Experimental results

Measurements on BaSO4 (barite, adiabatic, isotropic average, 298 K) yield a bulk modulus of 55 GPa.